{"formula": "InS", "source": "lab-measured", "formation enthalpy [kJ/mol]": -138}
{"formula": "NH4I (Fm-3m, rock-salt (B1), 298 K)", "source": "lab-measured", "formation enthalpy [kJ/mol]": -202.1}
{"formula": "NaAlO2 (298 K)", "source": "lab-measured", "formation enthalpy [kJ/mol]": -1137.3}
{"formula": "Cs2SeO4 (orthorhombic)", "source": "lab-measured", "formation enthalpy [kJ/mol]": -1136}
{"formula": "Sc2O3 (cubic, 298 K)", "source": "lab-measured", "formation enthalpy [kJ/mol]": -1908}
{"formula": "Ba3NpO6 (298 K)", "source": "lab-measured", "formation enthalpy [kJ/mol]": -3085.6}
{"formula": "NaClO4(H2O) (298 K)", "source": "lab-measured", "formation enthalpy [kJ/mol]": -678}
{"formula": "Au3Cu (298 K)", "source": "lab-measured", "formation enthalpy [kJ/mol]": -16.1}
{"formula": "BeO (alpha, 298.15 K)", "source": "lab-measured", "formation enthalpy [kJ/mol]": -608.35}
{"formula": "PbO2 (298 K)", "source": "lab-measured", "formation enthalpy [kJ/mol]": -270.06}
{"formula": "Ca3V2O8 (298 K)", "source": "lab-measured", "formation enthalpy [kJ/mol]": -3777.9}
{"formula": "TiBr2 (trigonal, 298 K)", "source": "lab-measured", "formation enthalpy [kJ/mol]": -405.4}
{"formula": "ZrB2 (hexagonal, 298 K)", "source": "lab-measured", "formation enthalpy [kJ/mol]": -305.4}
{"formula": "InAs", "source": "lab-measured", "formation enthalpy [kJ/mol]": -57.8}
{"formula": "Sm2(SeO4)3(H2O)8 (powder, 298.15 K)", "source": "lab-measured", "formation enthalpy [kJ/mol]": -5395}
{"formula": "Ni3S2 (heazlewoodite, 298.15 K)", "source": "lab-measured", "formation enthalpy [kJ/mol]": -216.3}
{"formula": "NpBr3 (298 K)", "source": "lab-measured", "formation enthalpy [kJ/mol]": -730.2}
{"formula": "N2H5NO3 (solid, 298 K)", "source": "lab-measured", "formation enthalpy [kJ/mol]": -247}
{"formula": "KAlSi2O6 (leucite, 298 K)", "source": "lab-measured", "formation enthalpy [kJ/mol]": -3029.2}
{"formula": "SiC (α (hexagonal), 298 K)", "source": "lab-measured", "formation enthalpy [kJ/mol]": -71.6}
{"formula": "UO2F2(H2O)3 (derived from measured dehydration enthalpy, 298.15 K)", "source": "lab-measured", "formation enthalpy [kJ/mol]": -2534.4}
{"formula": "ZrF3", "source": "lab-measured", "formation enthalpy [kJ/mol]": -1442}
{"formula": "B4C (rhombohedral, 298 K)", "source": "lab-measured", "formation enthalpy [kJ/mol]": -71.5}
{"formula": "NiO (Fm-3m, rocksalt, 298 K)", "source": "lab-measured", "formation enthalpy [kJ/mol]": -239.7}